Measured properties

compound	density (measured) [g/cm³]
LiH	0.77
AlB2 (specific gravity)	3.2